## SbI3 (298 K)
Lab-measured results
standard entropy: 219 J/(mol K)

## SnCl2 (rhombic, 298 K)
Lab-measured results
standard entropy: 132 J/(mol K)